## Fe (100 K)
Measured results
linear thermal expansion coefficient: 5.09 10⁻⁶/K

## Na (293 K)
Measured results
linear thermal expansion coefficient: 70.2 10⁻⁶/K

## Au (polycrystal, 100 K)
Measured results
linear thermal expansion coefficient: 11.67 10⁻⁶/K

## ZrC (Fm-3m, rock salt)
Measured results
linear thermal expansion coefficient: 6.82 10⁻⁶/K

## C (film, diamond, 273 to 673 K)
Measured results
linear thermal expansion coefficient: 2.8 10⁻⁶/K

## Sn (in the basal plane, 298 K)
Measured results
linear thermal expansion coefficient: 16.77 10⁻⁶/K

## Cr2(MoO4)3 (above the phase transition, bulk dilatometric value)
Measured results
linear thermal expansion coefficient: -9.39 10⁻⁶/K

## Al2O3 (ceramic, 99.5% pure, 298 to 1173 K)
Measured results
linear thermal expansion coefficient: 7.7 10⁻⁶/K

## LaNi0.6Co0.4O3 (perovskite)
Measured results
linear thermal expansion coefficient: 11.9 10⁻⁶/K

## Te (hexagonal, along a)
Measured results
linear thermal expansion coefficient: 27.5 10⁻⁶/K

## Th (298.15 K)
Measured results
linear thermal expansion coefficient: 12 10⁻⁶/K

## Ce (averaged over crystal directions, 400 K)
Measured results
linear thermal expansion coefficient: 6.2 10⁻⁶/K

## Ni (polycrystal, cast and annealed, 99.4% Ni, 293 to 373 K)
Measured results
linear thermal expansion coefficient: 13.1 10⁻⁶/K

## Si3N4 (ceramic, β, mean up to the stated temperature)
Measured results
linear thermal expansion coefficient: 1.5 10⁻⁶/K

## ZnSe (Cr-doped laser crystal)
Measured results
linear thermal expansion coefficient: 7 10⁻⁶/K

## CaMgSi2O6 (diopside, along a, 297 to 1273 K)
Measured results
linear thermal expansion coefficient: 7.8 10⁻⁶/K

## SiC (hexagonal, along a, 700 to 750 K)
Measured results
linear thermal expansion coefficient: 4.2 10⁻⁶/K

## ZnO (along a)
Measured results
linear thermal expansion coefficient: 4.8 10⁻⁶/K

## Sn (I41/amd, white, in the basal plane, 293 K)
Measured results
linear thermal expansion coefficient: 16.5 10⁻⁶/K

## Al (mean from 70 F, 294 to 478 K)
Measured results
linear thermal expansion coefficient: 24.48 10⁻⁶/K

## Mg2Al4Si5O18 (ceramic, cordierite, porous, trace mullite, fired 1350 C 5 h, 293 to 873 K)
Measured results
linear thermal expansion coefficient: 1.3 10⁻⁶/K

## HfC (fcc)
Measured results
linear thermal expansion coefficient: 6.59 10⁻⁶/K

## Cu (commercial purity, oxygen-bearing, 293 to 573 K)
Measured results
linear thermal expansion coefficient: 17.64 10⁻⁶/K

## Tl (P63/mmc, polycrystal, hcp, 295 K)
Measured results
linear thermal expansion coefficient: 29 10⁻⁶/K

## Cr3Si (cubic, 293 to 1273 K)
Measured results
linear thermal expansion coefficient: 10.5 10⁻⁶/K

## ZrW2O8 (P212121, γ, orthorhombic, axis average, metastable high-pressure phase, 20 to 300 K)
Measured results
linear thermal expansion coefficient: -1 10⁻⁶/K

## Mn (I-43m, alpha, 273 to 373 K)
Measured results
linear thermal expansion coefficient: 22 10⁻⁶/K

## FeSi2 (298 K)
Measured results
linear thermal expansion coefficient: 6.7 10⁻⁶/K

## Ca(OH)2 (along c)
Measured results
linear thermal expansion coefficient: 33 10⁻⁶/K

## SiC (ceramic, hot-pressed, 2% Al2O3 additive, Ceradyne 146A, 773 K)
Measured results
linear thermal expansion coefficient: 4 10⁻⁶/K

## Yb (298 to 973 K)
Measured results
linear thermal expansion coefficient: 29.9 10⁻⁶/K

## Sn (β, along c, 100 K)
Measured results
linear thermal expansion coefficient: 23.2 10⁻⁶/K